Reported measurements

Re (polycrystal, 173.2 K) by measurement -> thermal conductivity 52 W/(m K)